Reported measurements

formula & method & bond length [Å] \\
\hline
PrO (Fm-3m, NaCl type (B1), for Pr-O) & experiment & 2.52 \\
Al0.58Ga0.42N (film, wurtzite, for Ga-N) & experiment & 1.9542 \\
Ca(NH2BH3)2 (C2, for Ca-N) & experiment & 2.466 \\
P(CN)3 (I-42d, mean, for C-N) & experiment & 1.15 \\
Lu3Ga5O12 (Ia-3d, garnet, longer of two Lu-O distances, for Lu-O) & experiment & 2.3927 \\
FeO (for Fe-O) & experiment & 2.16 \\
IrAs3 (Im-3, skutterudite, longer edge of anion ring, for As-As, 298 K) & experiment & 2.58 \\
V2C (metal-metal distance, hexagonal close-packed metal lattice, for V-V) & experiment & 2.84 \\
CdI2 (P-3m1, CdI2 type, 2H, for Cd-I) & experiment & 2.988 \\
TlBa2CaCu2O7 (equatorial Cu-O, for Cu-O) & experiment & 1.929 \\
S (for S-S) & experiment & 2.04 \\
KLi2AlSi4O10F2 (1M mica, mean of inner K-O bonds, for K-O) & experiment & 3 \\
Cs0.9(UO2)OCl0.9 (mean of 5 O, for Cs-O) & experiment & 3.1 \\
MgAu (Pm-3m, CsCl type, for Mg-Au) & experiment & 2.83 \\
FeSiO3 (orthoferrosilite (orthopyroxene), mean of 4 bonds, SiB site, for Si-O) & experiment & 1.637 \\
YCrO3 (perovskite, mean over octahedral site, for Cr-O) & experiment & 1.98 \\